Rb2AgInF6 (Fm-3m, cubic elpasolite) | lab-measured | unit cell a = 8.897 Å
HfN (cubic) | lab-measured | unit cell a = 4.52 Å
KAlSi3O8 (microcline) | lab-measured | unit cell a = 8.54 Å, b = 12.97 Å, c = 7.22 Å
InTe (Fm-3m, NaCl type, made at high pressure and temperature) | lab-measured | unit cell a = 6.16 Å